Experiment gives Ba (Im-3m, bcc) a bulk modulus of 10.3 GPa.
Experiments find that Nb (from measured single-crystal elastic constants, 103 K) has a bulk modulus of 160.7 GPa.
Experiments find that Cr (bcc) has a bulk modulus of 160 GPa.
Experiment gives Na (Im-3m, bcc, from stiffness constants) a bulk modulus of 6.61 GPa.
Experiments find that TmZn (300 K) has a bulk modulus of 70.7 GPa.
Experiment gives MgAl2O4 (Fd-3m, spinel) a bulk modulus of 203.1 GPa.
Experiment gives YTiO3 (Pnma, GdFeO3-type perovskite, isothermal, from high-pressure compression) a bulk modulus of 163 GPa.
Experiment gives Mg2SiO4 (adiabatic, isotropic average, 700 K) a bulk modulus of 121.9 GPa.
Experiments find that Cu (500 K) has a bulk modulus of 125.2 GPa.
Experiments find that Mg0.75Fe0.36Al1.90O4 (pleonaste, spinel, adiabatic, 298 K) has a bulk modulus of 198.7 GPa.
Experiments find that PbO (Pbcm, massicot) has a bulk modulus of 23 GPa.
Experiments find that Li (300 K) has a bulk modulus of 11.6 GPa.
Experiment gives UO2 a bulk modulus of 210 GPa.
Experiment gives BaF2 (Fm-3m, fluorite, adiabatic, from single-crystal constants, 298 K) a bulk modulus of 58.12 GPa.
Experiment gives MgO (periclase, adiabatic, 298 K) a bulk modulus of 162.5 GPa.
Experiments find that Pt (Vinet fit, 300 K) has a bulk modulus of 273 GPa.
Experiments find that ZrH2 has a bulk modulus of 125 GPa.
Experiments find that KBr (Fm-3m, rock salt, adiabatic, from single-crystal constants, 293 K) has a bulk modulus of 14.74 GPa.
Experiments find that S (298 K) has a bulk modulus of 7.8 GPa.
Experiments find that ZnS (cubic, from single-crystal elastic constants, 133 K) has a bulk modulus of 78.6 GPa.
Experiment gives Mg2SiO4 (wadsleyite (β)) a bulk modulus of 172 GPa.
Experiment gives Mg2SiO4 (Imma, wadsleyite, adiabatic, anhydrous, 298 K) a bulk modulus of 170 GPa.
Experiments find that N2 (Pa-3, α, adiabatic, 35 K) has a bulk modulus of 1.84 GPa.
Experiments find that RbF has a bulk modulus of 27.7 GPa.
Experiment gives Sn (I41/amd, β-Sn (white), 295 K) a bulk modulus of 56.6 GPa.
Experiment gives Mg2SiO4 (Pnma, powder, forsterite) a bulk modulus of 135.7 GPa.
Experiment gives AgMg (beta', 550 K) a bulk modulus of 62 GPa.
Experiment gives V (cubic, 298 K) a bulk modulus of 155.57 GPa.
Experiment gives GaP a bulk modulus of 89 GPa.
Experiment gives Os (P63/mmc, hcp, annealed, 298 K) a bulk modulus of 373 GPa.
Experiments find that Zn (adiabatic, from linear fit to elastic data, 512.1 K) has a bulk modulus of 58 GPa.
Experiments find that HgS (powder, cinnabar, isothermal) has a bulk modulus of 19.4 GPa.